formula	Vickers hardness (experimental) [kgf/mm²]
Fe3C (orthorhombic)	1245
Mo0.628W0.372 (300 K)	228
Pb3Zn3TeO6(PO4)2 (Cmmm, kuksite, 10 g load)	325
Zr0.85Hf0.15O2 (monoclinic, CO2-laser melted and rapidly solidified)	1430